Q: What bond length has been measured for Ni (Fm-3m, fcc, for Ni-Ni)?
A: 2.5 Å.

Q: What bond length has been measured for Mg (for Mg-Mg, 298 K)?
A: 3.2 Å.

Q: What bond length has been measured for BP (zincblende, for B-P, 298 K)?
A: 1.965 Å.

Q: What bond length has been measured for (NH4)2InCl5(H2O) (for In-Cl)?
A: 2.58 Å.

Task: give the experimental result for RuBr3 (short metal-metal pair distance in paired chain, for Ru-Ru).
Answer: bond length 2.73 Å

Task: give the experimental result for Ni2SiO4 (Pnma, olivine type, T-O(2) bond of tetrahedron, for Si-O).
Answer: bond length 1.66 Å

Task: give the experimental result for Tl2Ba2CuO6 (I4/mmm, tetragonal Tl-2201, annealed in Ar, quenched from 813 K, Tc 65 K, for Cu-O).
Answer: bond length 1.93 Å

Q: What bond length has been measured for Sr2CrO4 (Pna21, orthorhombic, unusually short fourth bond, first CrO4 site, for Cr-O)?
A: 1.66 Å.

Q: What bond length has been measured for NbO (within Nb6 octahedral clusters, for Nb-Nb)?
A: 2.98 Å.

Task: give the experimental result for ZrS3 (P21/m, ZrSe3 type, variant A, intrachain chalcogen pair, for S-S).
Answer: bond length 2.09 Å

Task: give the experimental result for USi (for Si-Si).
Answer: bond length 2.36 Å

Task: give the experimental result for K2Cu(H2O)6Zr2F12 (average Zr-F, seven-coordinate Zr, for Zr-F).
Answer: bond length 2.063 Å